Experimental results

When MnP4 (P-1, 6L triclinic, metal-metal distance, one of two distinct, for Mn-Mn) is measured, the bond length is 2.963 Å.
When Si0.5C0.5 (amorphous, film, PECVD film from SiH4/CH4/H2, Gaussian fit of first RDF peak, for Si-Si) is measured, the bond length is 2.35 Å.
When CaSiO3 (mean over SiO4 tetrahedra, for Si-O) is measured, the bond length is 1.626 Å.
When MnNb3S6 (P6322, ordered 2s-NbS2 type, Nb(2) site, shorter of two, for Nb-S) is measured, the bond length is 2.47 Å.
When Pb2Sr2AmCu3O8 (powder, for Am-O) is measured, the bond length is 2.22 Å.
When Na (Im-3m, bcc, for Na-Na, 298 K) is measured, the bond length is 3.716 Å.
When Cu3(PO4)2 (P-1, stranskiite type, shortest bond at octahedral Cu(1) site, for Cu-O) is measured, the bond length is 1.92 Å.
Researchers measured Kr (solid, given as atomic diameter in crystal, for Kr-Kr) and found that its bond length is 3.96 Å.
Researchers measured Ca (fcc, for Ca-Ca, 293 K) and found that its bond length is 3.94 Å.
Researchers measured Rh (fcc, for Rh-Rh) and found that its bond length is 2.68 Å.
Researchers measured TiB2 (within B layer, for B-B) and found that its bond length is 1.75 Å.
Researchers measured Mg2SiO4 (β (wadsleyite), average over tetrahedron, for Si-O) and found that its bond length is 1.651 Å.
When Ca2Mn(PO4)2(H2O)2 (P-1, fairfieldite, shortest of four P-O distances, for P-O) is measured, the bond length is 1.514 Å.
Researchers measured ErBa2Cu3O7 (Pmmm, orthorhombic, Cu(2)-O(2) in-plane bond, for Cu-O) and found that its bond length is 1.925 Å.
When TlSbO3 (for Sb-O) is measured, the bond length is 1.98 Å.
When CaI2 (CdX2 type, for Ca-I) is measured, the bond length is 3.12 Å.